{"formula": "Ce(SO4)2(H2O)4 (orthorhombic, modification 1)", "source": "experimental", "unit cell": "a = 26.59 Å, b = 11.93 Å, c = 5.73 Å"}
{"formula": "CdCr2Se4 (Fd-3m, spinel)", "source": "experimental", "unit cell": "a = 10.745 Å"}
{"formula": "MnSO4(H2O)4 (ilesite)", "source": "experimental", "unit cell": "a = 5.94 Å, b = 13.76 Å, c = 8.01 Å"}
{"formula": "Cr2S3 (trigonal)", "source": "experimental", "unit cell": "a = 5.941 Å"}
{"formula": "Sr3InP3 (orthorhombic)", "source": "experimental", "unit cell": "a = 12.809 Å, b = 4.33 Å, c = 13.866 Å"}
{"formula": "Ni2PSn (T5, Ni2PSn type)", "source": "experimental", "unit cell": "c = 5.079 Å"}
{"formula": "Na2SrBa2Al4F20 (bøgvadite)", "source": "experimental", "unit cell": "a = 7.11 Å, b = 19.907 Å, c = 5.347 Å"}
{"formula": "GeSe0.45Te0.55 (cubic, 645 K)", "source": "experimental", "unit cell": "a = 5.877 Å"}
{"formula": "BaPb0.75Bi0.25O3 (orthorhombic, Bi content approximate)", "source": "experimental", "unit cell": "a = 6.058 Å, b = 6.081 Å, c = 8.552 Å"}
{"formula": "Tl2SnSe3 (tetragonal)", "source": "experimental", "unit cell": "a = 5.74 Å, c = 21.31 Å"}
{"formula": "Bi5(AlCl4)3 (R-3c)", "source": "experimental", "unit cell": "a = 11.86 Å, c = 30.1 Å"}
{"formula": "Cu1.96S (P43212, tetragonal, metastable phase)", "source": "experimental", "unit cell": "a = 3.996 Å, c = 11.287 Å"}
{"formula": "Ni5P4 (P63mc, Ni5P4 type, annealed at 700 C, with Ni2P)", "source": "experimental", "unit cell": "a = 6.792 Å, c = 10.988 Å"}
{"formula": "CaCu0.1Ga0.9 (CrB type)", "source": "experimental", "unit cell": "a = 4.176 Å, b = 11.436 Å, c = 4.398 Å"}
{"formula": "MoCl3 (monoclinic layered polymorph)", "source": "experimental", "unit cell": "a = 6.065 Å, b = 9.76 Å, c = 7.25 Å"}
{"formula": "K2SnBr6 (Fm-3m, K2PtCl6 type)", "source": "experimental", "unit cell": "a = 10.48 Å"}
{"formula": "K0.5Na0.5NbO3 (powder, monoclinic perovskite, crushed single crystal, monoclinic cell fit)", "source": "experimental", "unit cell": "a = 4.005 Å, b = 3.945 Å, c = 4.002 Å"}
{"formula": "TiGe (SiTi type)", "source": "experimental", "unit cell": "a = 3.809 Å, b = 6.834 Å, c = 5.235 Å"}
{"formula": "K2Hg3Ge2S8 (α, orthorhombic)", "source": "experimental", "unit cell": "b = 9.618 Å"}
{"formula": "Ta2C (B8_1)", "source": "experimental", "unit cell": "a = 3.105 Å, c = 4.94 Å"}
{"formula": "AgGaS2", "source": "experimental", "unit cell": "a = 5.757 Å"}
{"formula": "Gd0.9Rh4Sb10.2Sn1.8 (Im-3, filled skutterudite)", "source": "experimental", "unit cell": "a = 9.271 Å"}
{"formula": "Nd2Ir3Ge5 (U2Co3Si5 type)", "source": "experimental", "unit cell": "a = 10.172 Å, b = 11.88 Å, c = 6.03 Å"}
{"formula": "CuAlGeSe4 (tetragonal)", "source": "experimental", "unit cell": "c = 5.389 Å"}